Q: What density has been measured for Pt (cubic, mean specific gravity of gem material)?
A: 21.4 g/cm³.